Cd4SiS6's gap is about 2.75 eV. Li2CdSnSe4 (E_g = 2.2 eV) is a semiconductor.